Measured properties

By experiment, one obtains for K2SO4 (orthorhombic, 273 K) a density of 2.7 g/cm³.

Measurements on U3O8 (β, orthorhombic) yield a density of 8.4 g/cm³.